Experimental results

When Si (below 5 K, doped ingot before irradiation, calorimetric) is measured, the Debye temperature is 658 K. Researchers measured Bi2Te3 and found that its Debye temperature is 150 K. When Ba8Ag6Ge40 (calorimetric) is measured, the Debye temperature is 323 K. When NaCl (from low-temperature heat capacity at T, calorimetric, 10 K) is measured, the Debye temperature is 308 K. Researchers measured RbI (low-temperature T^3 limit, calorimetric) and found that its Debye temperature is 103 K. When Ba8Ni5.8Ge40.2 (calorimetric) is measured, the Debye temperature is 269 K. When Bi (from liquid-helium-range heat capacity, calorimetric) is measured, the Debye temperature is 119 K. Researchers measured W (calorimetric, 26.2 K) and found that its Debye temperature is 340 K. Researchers measured CaF2 (fit at T near theta/2, calorimetric) and found that its Debye temperature is 470 K. When CsF (Fm-3m, NaCl structure, elastic, 298 K) is measured, the Debye temperature is 158 K. Researchers measured Nd (from heat capacity near T = half theta, calorimetric) and found that its Debye temperature is 150 K. When Be (295 K) is measured, the Debye temperature is 920 K. Researchers measured H2 (solid, ortho-hydrogen, effective value at T near half the Debye temperature, calorimetric) and found that its Debye temperature is 105 K. When Nb0.118Mo0.313Ru0.398Rh0.071Pd0.100 (hcp) is measured, the Debye temperature is 348 K. Researchers measured Y (measured at about half the Debye temperature) and found that its Debye temperature is 230 K. When K (calorimetric) is measured, the Debye temperature is 99.5 K. When Ni (Fm-3m, fcc) is measured, the Debye temperature is 472 K. Researchers measured Fe3Si and found that its Debye temperature is 435 K. When CrSb2 (maximum of the temperature-dependent Debye temperature at low temperature, calorimetric, 90 K) is measured, the Debye temperature is 290 K. Researchers measured Ar (solid, fit where heat capacity is half the Dulong-Petit value, calorimetric) and found that its Debye temperature is 85 K. Researchers measured Er (from heat capacity near T = half theta, calorimetric) and found that its Debye temperature is 165 K. When TiO2 (calorimetric) is measured, the Debye temperature is 778 K. When Rb (low-temperature value) is measured, the Debye temperature is 56 K. Researchers measured Cd (P63/mmc, hcp, from specific heat between θ/2 and θ, calorimetric) and found that its Debye temperature is 175 K. When Zn (representative value) is measured, the Debye temperature is 235 K. When V (Im-3m, bcc) is measured, the Debye temperature is 374 K. When Mg (fit at T near theta/2, calorimetric) is measured, the Debye temperature is 330 K. When Re (hcp) is measured, the Debye temperature is 430 K. Researchers measured Nb3Sn (sintered at 1700 C, calorimetric, 0 K) and found that its Debye temperature is 228 K. When Cu (Fm-3m, fcc, low-temperature value, electronic part subtracted, calorimetric) is measured, the Debye temperature is 342 K. Researchers measured Cs (effective value at T near half the Debye temperature, calorimetric) and found that its Debye temperature is 45 K. Researchers measured Ti2O3 (R-3c, corundum, calorimetric) and found that its Debye temperature is 674 K.